Values from experiment

composition, source, density [g/cm³]
"La0.97Th0.03CoO3 (rhombohedrally distorted perovskite, experimental density, calculated value is 7.35)", experimental, 7.25
"Bi2S3 (bismuthinite, from specific gravity)", experimental, 6.78
PuH3 (298 K), experimental, 9.61
CsIO4 (rhombic), experimental, 4.26
"Bi2S3 (Pnma, bismuthinite, X-ray density)", experimental, 6.88
W2C, experimental, 17.15
"ZrO2 (cubic, high-temperature phase)", experimental, 6.27
"Al2O3 (ceramic, 99.5% dense)", experimental, 3.89
"HgI2 (red α, tetragonal)", experimental, 6.36
"Pb4O2(OH)2(SO4) (kennygayite, triclinic, calculated from X-ray cell)", experimental, 7.065
NiB12, experimental, 3.107
"Ca6Cu3(SO4)3(OH)12(H2O)2 (P21/c, vonbezingite, measured specific gravity)", experimental, 2.82